compound	unit cell (measured)
ReS0.8Se1.2 (triclinic cell)	a = 6.602 Å, b = 6.527 Å, c = 6.613 Å
Mn2As (P4/nmm, C38)	a = 3.785 Å, c = 6.265 Å
Fe3O4 (magnetite, as-grown, vacancy concentration 2.6e20 cm-3)	a = 8.397 Å
Nd2Pd2O5 (P42/m, powder)	a = 6.562 Å, c = 5.557 Å
MnSO4(H2O) (kieserite type)	c = 7.758 Å
Cu0.6Ge0.3Cr1.4Se3 (tetragonal, 70 mol% Cr2Se3)	c = 9.179 Å
Li1.25Al0.25Ti1.5O4 (Fd-3m, spinel)	a = 8.33 Å
Tb2O1.8F0.2Bi (I4/mmm, polycrystal, ThCr2Si2 type, nominal F content, impurity phases present)	a = 3.9 Å, c = 13.289 Å
EuSO4 (powder)	a = 8.382 Å
SbVO4 (P42/mnm)	a = 4.598 Å, c = 3.078 Å
Ca10(PO4)6S (P63, apatite)	a = 9.455 Å
NdN (Fm-3m, NaCl type)	a = 5.15 Å
Sc7I12C (R3)	a = 14.717 Å, c = 9.847 Å
Li2FeSiO4 (Pmnb)	a = 6.285 Å, b = 10.659 Å, c = 5.037 Å
NdCoO3 (GdFeO3 type, Pbn21)	a = 5.336 Å, b = 5.336 Å, c = 7.547 Å
S2Br2 (frozen solid, liquid at room temperature)	a = 13.49 Å, b = 6.788 Å, c = 5.425 Å